Values from experiment

| formula | standard entropy [cal/(mol K)], measured |
|---|---|
| NdSe (298 K) | 21.6 |
| MgSO4(H2O) (298 K) | 30.2 |
| K2SiF6 (298 K) | 54.7 |
| Sm (α, 298 K) | 16.61 |
| Be2SiO4 (phenacite, 298 K) | 15.4 |
| CaO (298.15 K) | 9.133 |
| Mg3(AsO4)2 | 53.8 |
| NiSe1.143 (298 K) | 18.44 |
| CdCl2(NH3)2 (298 K) | 51 |
| ReCl3 | 29.61 |
| Sm (298.15 K) | 16.64 |
| Mn3O4 (hausmannite, 298 K) | 37.2 |
| K2Si4O9 (298 K) | 63.5 |
| YCl3(H2O)6 (298.15 K) | 92 |
| NaCN (298 K) | 28.32 |
| AuSe (α, 298 K) | 19.3 |
| SiO2 (quartz (low-temperature form)) | 10.1 |
| BaMoO4 (298 K) | 33 |
| Ag2O (298 K) | 29 |
| Pb (Fm-3m, Ag type, 298 K) | 15.55 |
| Fe (298.16 K) | 6.491 |
| LaMg (298 K) | 22.35 |
| Sn (gray, cubic, 298 K) | 10.7 |
| TiCl3 (298 K) | 34 |
| ZnSb (298 K) | 19.756 |
| As (grey metal, 298 K) | 8.4 |
| PbCl2 (298 K) | 33.9 |
| KNO3 (298 K) | 32.9 |
| TlCl (298 K) | 25.8 |
| FeS (pyrrhotite, 298 K) | 14.41 |
| Ca2P2O7 (298 K) | 45.25 |
| ZrCl2 (298 K) | 26.3 |